Laboratory data

composition, source, unit cell
"GdScO3 (film, orthorhombic, epitaxial twinned film on SrTiO3(100))", measured, c = 7.88 Å
Kr (fcc), measured, a = 5.706 Å
NaBiS2 (LiFeO2 type), measured, a = 5.775 Å
"GeSe0.95Te0.05 (orthorhombic, 762 K)", measured, "a = 4.374 Å, b = 3.914 Å, c = 10.97 Å"
"Mn1.2Zn1.2Sn0.6O4 (Fd-3m, spinel, quenched from 1100 C)", measured, a = 8.613 Å
"Y0.8Bi1.2O3 (Fm-3m, fluorite)", measured, a = 5.475 Å
"Pr (Im-3m, β, bcc)", measured, a = 4.13 Å
"In2S3 (I41/amd, β, tetragonal)", measured, c = 32.33 Å